Values from experiment

- La2CuO4 (orthorhombic, indexed in Fmmm, true space group Cmce, 298 K): unit cell (lab-measured) a = 5.409 Å, b = 5.363 Å, c = 13.17 Å
- HBO2 (P-43n, metaborite, cubic): unit cell (lab-measured) a = 8.89 Å
- K3Ti2Cl9: unit cell (lab-measured) a = 7.06 Å, c = 17.8 Å
- Rb3In(PO4)2: unit cell (lab-measured) a = 9.965 Å, b = 11.612 Å, c = 15.902 Å
- Ca3Si4 (hexagonal, 300 K): unit cell (lab-measured) a = 8.541 Å, c = 14.906 Å
- Ga2S3 (P63mc, β, wurtzite type, disordered): unit cell (lab-measured) c = 6.028 Å
- Cu2MnGeS4 (orthorhombic): unit cell (lab-measured) b = 6.517 Å
- LaNi5 (P6/mmm, CaCu5 type): unit cell (lab-measured) a = 5.013 Å, c = 3.976 Å